Measured properties

compound & method & ferroelectric Curie temperature [°C] \\
\hline
Bi2SrTa2O9 (Cmc21, powder, Aurivillius n = 2, A2_1am, transition to Amam) & experiment & 300 \\
Ba4Gd2Fe2Nb8O30 (tungsten bronze, approximate) & experiment & 130 \\
Pb(Fe0.5Ta0.5)O3 (from permittivity maximum) & experiment & -30 \\
KNbO3 (approximate, tetragonal to cubic) & experiment & 435 \\
SrBi4Ti4O15 & experiment & 510 \\
Pb1.1Ti0.1Nb1.9O6 (ceramic, orthorhombic tungsten bronze, approximate value) & experiment & 560 \\
PbFe0.5Nb0.5O3 (ceramic) & experiment & 112 \\
(PbMg0.3333Nb0.6667O3)0.68(PbTiO3)0.32 & experiment & 166 \\